The forbidden gap of AuPb3 is 0 eV, as it is metallic. PbSnS3 has a forbidden gap of 1.05 eV. For dicalcium plumbide (Ca2Pb), Eg = 0.46 eV. RbPb2Cl5's forbidden gap is about 4.83 eV.